Measurements on Cu1.96S (film, 1e+22 carriers per cm³) yield a hole mobility of 0.01 cm²/(V s).
Measurements on Si (film, approximate, p-type 0.1 ohm cm, 1 um epitaxial film on spinel, Hall) yield a hole mobility of 200 cm²/(V s).
By experiment, one obtains for ZnO (film, 2e+17 carriers per cm³, p-type, Al-N co-doped, sol-gel) a hole mobility of 1.6 cm²/(V s).
By experiment, one obtains for CdSb a hole mobility of 350 cm²/(V s).
Measurements on PbSe (intrinsic, 300 K) yield a hole mobility of 950 cm²/(V s).
Measurements on Ge (low field) yield a hole mobility of 1900 cm²/(V s).
Measurements on GeSe (orthorhombic) yield a hole mobility of 70 cm²/(V s).
Measurements on GaAs (1e+17 carriers per cm³, p-type, acceptor density 1e17 cm-3) yield a hole mobility of 250 cm²/(V s).
Measurements on C (Fd-3m, film, 9.1e+13 carriers per cm³, diamond, boron-doped, homoepitaxial CVD film, Hall, 298 K) yield a hole mobility of 470 cm²/(V s).
Measurements on InSb (highest value obtained, drift, 300 K) yield a hole mobility of 850 cm²/(V s).
By experiment, one obtains for Al0.27Ga0.73N (film, 2.3e+19 carriers per cm³, p-type, heavily Mg-doped, MBE-grown) a hole mobility of 0.2 cm²/(V s).
By experiment, one obtains for CdS (purest material, drift, 300 K) a hole mobility of 50 cm²/(V s).
By experiment, one obtains for GaN (P63mc, wurtzite, highest value) a hole mobility of 30 cm²/(V s).
Measurements on ZnSe (F-43m, zincblende, 300 K) yield a hole mobility of 30 cm²/(V s).
By experiment, one obtains for GaAs (film, 1.3e+18 carriers per cm³, p-type, MLE grown at 600 C, Hg lamp irradiation, Hall) a hole mobility of 103 cm²/(V s).
Measurements on InAs (undoped, low field) yield a hole mobility of 450 cm²/(V s).